Measurements on Bi2Sr2CaCu2O8 (Bi-2212, annealed in air at 800 C, optimally doped) yield a superconducting temperature of 89.5 K. Measurements on TlMo6Se7.5 (Chevrel phase) yield a superconducting temperature of 12.2 K.